Measured properties

## As (298 K)
Measured results
volume thermal expansion coefficient: 14 10⁻⁶/K

## C (graphite, 298 K)
Measured results
volume thermal expansion coefficient: 25 10⁻⁶/K

## CsCdF3 (Pm-3m, perovskite (cubic), 298 K)
Measured results
volume thermal expansion coefficient: 44 10⁻⁶/K

## Ni (298 K)
Measured results
volume thermal expansion coefficient: 38 10⁻⁶/K

## SiO2 (β-quartz, unit-cell expansion, mean over range, 873 to 1173 K)
Measured results
volume thermal expansion coefficient: -6 10⁻⁶/K

## KNO3 (273 to 373 K)
Measured results
volume thermal expansion coefficient: 197 10⁻⁶/K

## AlPO4 (C2221, low cristobalite, orthorhombic, mean below transition to cubic phase)
Measured results
volume thermal expansion coefficient: 100 10⁻⁶/K

## Al2SiO4F2 (topaz, 293 K)
Measured results
volume thermal expansion coefficient: 14 10⁻⁶/K

## NaCl (halite, 293 K)
Measured results
volume thermal expansion coefficient: 120 10⁻⁶/K

## Mg2SiO4 (Pnma, forsterite, 1000 K)
Measured results
volume thermal expansion coefficient: 38 10⁻⁶/K

## Mg2SiO4 (Pnma, forsterite, 150 K)
Measured results
volume thermal expansion coefficient: 14 10⁻⁶/K

## Zn
Measured results
volume thermal expansion coefficient: 87 10⁻⁶/K

## RbCl (194 to 273 K)
Measured results
volume thermal expansion coefficient: 99 10⁻⁶/K

## V (Im-3m, bcc, solid at melting point, 2183 K)
Measured results
volume thermal expansion coefficient: 65 10⁻⁶/K

## Mg3Al2Si3O12 (Ia-3d, pyrope, from equation of state, 298 K)
Measured results
volume thermal expansion coefficient: 25 10⁻⁶/K

## Al2O3 (1800 K)
Measured results
volume thermal expansion coefficient: 32 10⁻⁶/K

## C60 (fullerite, average)
Measured results
volume thermal expansion coefficient: 61 10⁻⁶/K

## (Mg0.91Fe0.09)2SiO4 (Fd-3m, ringwoodite, thermal pressure fit to high-pressure data, Shim gold pressure scale, 300 K)
Measured results
volume thermal expansion coefficient: 24 10⁻⁶/K

## MgAl2O4 (Fd-3m, spinel, natural spinel, 723 K)
Measured results
volume thermal expansion coefficient: 27 10⁻⁶/K

## CaMoO4 (tetragonal, 298 K)
Measured results
volume thermal expansion coefficient: 27 10⁻⁶/K

## Mg1.5Fe0.5Si2O6 (Pbca, orthopyroxene, mean from room temperature)
Measured results
volume thermal expansion coefficient: 36 10⁻⁶/K

## Mn2SiO4 (298 K)
Measured results
volume thermal expansion coefficient: 23 10⁻⁶/K

## Fe2SiO4 (Pnma, fayalite)
Measured results
volume thermal expansion coefficient: 26 10⁻⁶/K

## SbBr3 (P212121, 194 to 290 K)
Measured results
volume thermal expansion coefficient: 260 10⁻⁶/K

## ZnF2 (293 to 423 K)
Measured results
volume thermal expansion coefficient: 34 10⁻⁶/K

## AgCl (293 to 423 K)
Measured results
volume thermal expansion coefficient: 103 10⁻⁶/K

## Al2O3 (673 K)
Measured results
volume thermal expansion coefficient: 26 10⁻⁶/K

## CaO (crystalline, 298 K)
Measured results
volume thermal expansion coefficient: 38 10⁻⁶/K

## As (trigonal, 298 K)
Measured results
volume thermal expansion coefficient: 16 10⁻⁶/K

## K3PO4 (195 to 290 K)
Measured results
volume thermal expansion coefficient: 120 10⁻⁶/K

## Ca3Al2(SiO4)3 (garnet, 293 K)
Measured results
volume thermal expansion coefficient: 18 10⁻⁶/K

## LiH (natural Li, 281 to 342 K)
Measured results
volume thermal expansion coefficient: 104 10⁻⁶/K